Measurements on Sb (293 to 373 K) yield a linear thermal expansion coefficient of 9.6 10⁻⁶/K. Measurements on Y3Al5O12 (Ia-3d, garnet, 1273 K) yield a linear thermal expansion coefficient of 9.1 10⁻⁶/K. By experiment, one obtains for LiAlSiO4 (high-quartz type, along c, 293 to 1073 K) a linear thermal expansion coefficient of -18.4 10⁻⁶/K. Measurements on Al2SiO5 (andalusite, along a, 300 K) yield a linear thermal expansion coefficient of 12.5 10⁻⁶/K.